Ho5Co6Sn18 (I41/acd, Tb5Rh6Sn18 type) | experimental | Curie-Weiss temperature 50.9 K
GdAl | experimental | Curie-Weiss temperature 85 K